Reported measurements

When Co0.5LiGe1.5O4 (spinel) is measured, the density is 5.06 g/cm³.

When TiP (hexagonal) is measured, the density is 4.08 g/cm³.